Experimental results

compound, source, Debye temperature [K]
SnTe (elastic), experimental, 184
"GaSb (F-43m, sphalerite, calorimetric, 80 K)", experimental, 282